Cu (polycrystal, 90 K) | experimental | thermal conductivity 466 W/(m K)
C (graphite, in the basal plane) | experimental | thermal conductivity 1000 W/(m K)
Sm1.4Er0.6Zr2O7 (ceramic, 1473 K) | experimental | thermal conductivity 1.52 W/(m K)
Bi0.88Sb0.12 (polycrystal, arc-plasma powder, particle size 1-5 um, 298 K) | experimental | thermal conductivity 1.2 W/(m K)
Ti (77 K) | experimental | thermal conductivity 33 W/(m K)
Sn (β, 273 to 373 K) | experimental | thermal conductivity 66.8 W/(m K)
SiC (ceramic, commercial sintered ceramic) | experimental | thermal conductivity 100 W/(m K)
ThO2 (ceramic, corrected to zero porosity, 873 K) | experimental | thermal conductivity 4.353 W/(m K)